{"formula": "TiO2 (P42/mnm, rutile, smaller of the two principal indices)", "source": "experimental", "refractive index": 2.62}
{"formula": "GaSb (at 4300 nm)", "source": "experimental", "refractive index": 3.7}
{"formula": "Na2SiO3 (at 589 nm, greatest principal value, 298 K)", "source": "experimental", "refractive index": 1.528}
{"formula": "TiO2 (I41/amd, anatase, birefringent crystal)", "source": "experimental", "refractive index": 2.49}
{"formula": "Sm(BrO3)3(H2O)9 (at 486 nm, hexagonal, along c)", "source": "experimental", "refractive index": 1.56}
{"formula": "S (Fddd, at 589 nm, α, least principal value)", "source": "experimental", "refractive index": 1.96}
{"formula": "Cu3Al4(PO4)3(OH)9(H2O)4 (at 589 nm, zapatalite, along c)", "source": "experimental", "refractive index": 1.635}
{"formula": "Fe7Si8O22(OH)2 (at 589 nm, grunerite, monoclinic, middle principal value)", "source": "experimental", "refractive index": 1.709}
{"formula": "MgSe (at 589 nm)", "source": "experimental", "refractive index": 2.48}
{"formula": "TiO2 (I41/amd, at 589 nm, anatase, in the basal plane)", "source": "experimental", "refractive index": 2.534}
{"formula": "NaF", "source": "experimental", "refractive index": 1.32}
{"formula": "Na2B4O7(H2O)10 (at 589 nm, borax)", "source": "experimental", "refractive index": 1.45}
{"formula": "CaMgSi2O6 (at 589 nm, diopside, natural mineral, Richville, New York, least principal value)", "source": "experimental", "refractive index": 1.668}
{"formula": "Na6Si2O7 (at 589 nm, least principal value)", "source": "experimental", "refractive index": 1.524}
{"formula": "NaNH4HPO4(H2O)4 (middle principal value)", "source": "experimental", "refractive index": 1.441}
{"formula": "K2Ca(CO3)2 (at 589 nm, fairchieldite, hexagonal)", "source": "experimental", "refractive index": 1.532}
{"formula": "Pb3Zn3TeO6(VO4)2 (at 589 nm, cheremnykhite, greatest principal value)", "source": "experimental", "refractive index": 1.997}
{"formula": "Ca3Fe2(SiO4)3 (at 589 nm, andradite garnet, natural gem mineral)", "source": "experimental", "refractive index": 1.875}
{"formula": "Si (long-wavelength electronic limit)", "source": "experimental", "refractive index": 3.44}
{"formula": "CdS (at 600 nm)", "source": "experimental", "refractive index": 2.506}
{"formula": "BaTiO3 (at 630 nm, tetragonal, along c, 298 K)", "source": "experimental", "refractive index": 2.36}
{"formula": "NaMg2CrSi3O10 (at 589 nm, krinovite, least principal value)", "source": "experimental", "refractive index": 1.712}
{"formula": "Mn2SiO4 (at 589 nm, least principal value)", "source": "experimental", "refractive index": 1.774}
{"formula": "SiO2 (amorphous, at 589 nm, oxidized SiCl4 silica (type IV))", "source": "experimental", "refractive index": 1.458}
{"formula": "CaCO3 (R-3c, at 200.06 nm, calcite, along c, 291 K)", "source": "experimental", "refractive index": 1.5766}
{"formula": "InSb (F-43m, zincblende, infrared)", "source": "experimental", "refractive index": 4}
{"formula": "LiNbO3 (at 500 nm, along c)", "source": "experimental", "refractive index": 2.2457}
{"formula": "LiTbF4 (at 589 nm, middle principal value)", "source": "experimental", "refractive index": 1.4735}
{"formula": "KBr (long-wavelength electronic limit n_inf, extrapolated)", "source": "experimental", "refractive index": 1.537}
{"formula": "NaNO3 (at 589 nm, soda nitre, in the basal plane, 293 K)", "source": "experimental", "refractive index": 1.587}
{"formula": "Ca3Cr2(SiO4)0.61(OH)9.56 (powder, at 589 nm, hydrogarnet)", "source": "experimental", "refractive index": 1.733}
{"formula": "Na0.38K0.008Ca0.612Al1.612Si2.388O8 (at 589 nm, labradorite, natural sample, formula from mol% Ab-An-Or, middle principal value)", "source": "experimental", "refractive index": 1.565}